Laboratory data

DyCl3(H2O)6 | measured | Curie temperature 0.289 K
Sm2Fe17N3 (nitrogen content approximately 3) | measured | Curie temperature 747 K